When Co0.81Cr0.19 (P63/mmc, film, hcp, K1, sputtered, 110 nm thick, on Si, 298 K) is measured, the magnetic anisotropy constant is 0.115 MJ/m³.